Experimental results

## Pd0.603Ag0.397
Experimental results
melting point: 1320 °C

## BN
Experimental results
melting point: 2970 °C

## YC2 (congruent)
Experimental results
melting point: 2300 °C

## LuIn (incongruent (peritectic decomposition))
Experimental results
melting point: 1080 °C

## CrB2 (congruent)
Experimental results
melting point: 2200 °C

## Pt2Sn3 (incongruent)
Experimental results
melting point: 850 °C

## NiCl2 (hexagonal)
Experimental results
melting point: 1009 °C

## CaSiO3 (P-1, α, after β to α transition at 1125 C)
Experimental results
melting point: 1544 °C

## W0.752Re0.248
Experimental results
melting point: 3120 °C

## HgS (black, cubic)
Experimental results
melting point: 850 °C

## Rb4Sn5P4Se20 (trigonal)
Experimental results
melting point: 517 °C

## ThO2
Experimental results
melting point: 3320 °C

## Na4P2O7(H2O)10 (C2/c, incongruent, anhydrous salt forms above 79 C)
Experimental results
melting point: 79.5 °C

## Th2S3 (hexagonal)
Experimental results
melting point: 2000 °C

## HgF2 (Fm-3m, fluorite (C1))
Experimental results
melting point: 645 °C

## LuCl3 (monoclinic)
Experimental results
melting point: 925 °C

## Al2O3
Experimental results
melting point: 2024 °C

## Al23N5O27 (γ, incongruent, approximate)
Experimental results
melting point: 2050 °C

## Mg(NO3)2(H2O)4
Experimental results
melting point: 47 °C

## TiBe3 (incongruent, peritectic, ±50 °C)
Experimental results
melting point: 1450 °C

## TiSi2 (orthorhombic)
Experimental results
melting point: 1500 °C

## GaSb
Experimental results
melting point: 705.9 °C

## W (α, bcc)
Experimental results
melting point: 3387 °C

## Tl2S5
Experimental results
melting point: 127 °C